{"formula": "P (crystallised)", "source": "measured", "density [g/cm³]": 2.34}
{"formula": "CuIO3(OH) (salesite)", "source": "measured", "density [g/cm³]": 4.77}
{"formula": "Na3AlF6 (cryolite)", "source": "measured", "density [g/cm³]": 3}
{"formula": "K2MnF3SO4 (Pbcn, X-ray density)", "source": "measured", "density [g/cm³]": 2.87}
{"formula": "RbAg4I5 (approximate value)", "source": "measured", "density [g/cm³]": 5.4}
{"formula": "EuI2 (P2/c, monoclinic)", "source": "measured", "density [g/cm³]": 5.504}
{"formula": "MnP", "source": "measured", "density [g/cm³]": 5.706}
{"formula": "ZnSiAs2 (I-42d, chalcopyrite)", "source": "measured", "density [g/cm³]": 4.69}
{"formula": "Pt (polycrystal, rod)", "source": "measured", "density [g/cm³]": 21.39}
{"formula": "CoSbS (Pmn21, costibite, calculated from cell)", "source": "measured", "density [g/cm³]": 6.89}
{"formula": "KH2PO4 (tetragonal, specific gravity)", "source": "measured", "density [g/cm³]": 2.338}
{"formula": "Cu2S (high-digenite, cubic, form I, 738 K)", "source": "measured", "density [g/cm³]": 5.633}
{"formula": "OsSi2 (orthorhombic)", "source": "measured", "density [g/cm³]": 9.66}
{"formula": "K2PdCl4", "source": "measured", "density [g/cm³]": 2.7}
{"formula": "Tl2NaMoF6 (Fm-3m, powder, elpasolite)", "source": "measured", "density [g/cm³]": 6.45}
{"formula": "TlAsS2 (P21/c, monoclinic)", "source": "measured", "density [g/cm³]": 5.53}
{"formula": "Be2SiO4 (R-3, phenacite, 298 K)", "source": "measured", "density [g/cm³]": 2.96}
{"formula": "Cs2Hg6S7 (tetragonal, calculated from X-ray cell, 215 K)", "source": "measured", "density [g/cm³]": 6.789}
{"formula": "PuP (100% theoretical density)", "source": "measured", "density [g/cm³]": 9.9}
{"formula": "CaWO4 (scheelite, specific gravity of mineral)", "source": "measured", "density [g/cm³]": 6}
{"formula": "CaS", "source": "measured", "density [g/cm³]": 2.61}
{"formula": "Pb (solid at melting point)", "source": "measured", "density [g/cm³]": 11.1}
{"formula": "Nd (α)", "source": "measured", "density [g/cm³]": 7.003}
{"formula": "MnO (given as specific gravity)", "source": "measured", "density [g/cm³]": 5.44}
{"formula": "Sr(PO3)2 (amorphous, metaphosphate glass)", "source": "measured", "density [g/cm³]": 3.2}
{"formula": "ZnAl2O4 (Fd-3m, spinel, specific gravity)", "source": "measured", "density [g/cm³]": 4.58}
{"formula": "TiB2 (ceramic)", "source": "measured", "density [g/cm³]": 4.48}
{"formula": "Sr(Mg0.33Ta0.67)O3 (perovskite-type)", "source": "measured", "density [g/cm³]": 6.859}
{"formula": "Se (amorphous)", "source": "measured", "density [g/cm³]": 4.3}
{"formula": "Ta2Si", "source": "measured", "density [g/cm³]": 13.54}
{"formula": "La (Fm-3m, ccp, 298 K)", "source": "measured", "density [g/cm³]": 6.19}
{"formula": "AlOOH (δ)", "source": "measured", "density [g/cm³]": 3.533}